According to lab measurements, BaTiO3 (ceramic, poled ceramic, unclamped, along poling axis) has a static permittivity of 1700.